Experimental results

- PbMoO4 (I41/a, at 643.8 nm, in the basal plane): refractive index (experimental) 2.3808
- LiF (at 500 nm): refractive index (experimental) 1.394
- NaSi7O13(OH)3(H2O)4 (at 589 nm, magadiite): refractive index (experimental) 1.48
- Gd2SiO5 (at 430 nm): refractive index (experimental) 1.8
- CaFeSiO4 (Pnma, at 589 nm, kirschsteinite, olivine type, synthetic, least principal value): refractive index (experimental) 1.696
- NaAlSi3O8 (at 589 nm, plagioclase, natural albite, least principal value): refractive index (experimental) 1.5279
- CuSeO3(H2O)2 (at 589 nm, chalcomenite): refractive index (experimental) 1.732
- FeCl2 (at 589 nm, only one index listed): refractive index (experimental) 1.567
- Mg6Al2(CO3)(OH)16(H2O)4 (at 589 nm, manasseite, in the basal plane): refractive index (experimental) 1.526
- Al2O3(H2O) (at 589 nm): refractive index (experimental) 1.624
- (NH4)AlSi3O8(H2O)0.5 (at 589 nm, buddingtonite, least principal value): refractive index (experimental) 1.53
- Si (at 630 nm, approximate value): refractive index (experimental) 3.9
- CaSe (at 656 nm): refractive index (experimental) 2.245
- SiO2 (at 435.8 nm, quartz, in the basal plane, 291 K): refractive index (experimental) 1.5538
- Ca(NbO3)2 (Pbcn, fersmite, middle principal value): refractive index (experimental) 2.1
- NaCl (Fm-3m, at 760.8 nm, rock salt, 293 K): refractive index (experimental) 1.5368
- Be2BO3(OH) (at 589 nm, hambergite, least principal value): refractive index (experimental) 1.556
- BaCe(CO3)2F (at 589 nm, huanghoite, in the basal plane): refractive index (experimental) 1.765
- H4(NH4)2Al2(PO4)4(H2O)1 (at 589 nm, middle principal value): refractive index (experimental) 1.586
- Sr10(PO4)6(CO3) (at 589 nm, hexagonal, along c): refractive index (experimental) 1.638
- ZrSiO4 (at 589 nm, zircon, high to medium property gem zircon, least principal value): refractive index (experimental) 1.925
- Mg2B6O11(H2O)15 (at 589 nm, kurnakovite, single listed value): refractive index (experimental) 1.51
- LiTaO3 (at 2000 nm, in the basal plane): refractive index (experimental) 2.1066
- K2SO4 (at 589 nm, arcanite, synthetic, least principal value): refractive index (experimental) 1.4935